Tl (Im-3m, β, bcc, high-temperature phase, actual measurement temperature unclear) | experimental | density 11.75 g/cm³